Values from experiment

GaAs ((110) face, n-type, AC surface, with Al, 300 K) was studied experimentally, and its Schottky barrier for electrons equals 0.8 eV.

As measured, SiC (F-43m, 3C, n-type, as-deposited contact, with Ti) is found to have a Schottky barrier for electrons of 0.53 eV.